Measured properties

[experimental] SiO2 (quartz, longitudinal charge sensitivity): piezoelectric coefficient d11 = 2.3 pC/N
[experimental] La3Ga5SiO14 (langasite type): piezoelectric coefficient d11 = 6.075 pC/N
[experimental] SiO2 (α-quartz, 773 K): piezoelectric coefficient d11 = 1.74 pC/N
[experimental] La3Ga5.5Ta0.5O14 (Ca3Ga2Ge4O14 type): piezoelectric coefficient d11 = 7.06 pC/N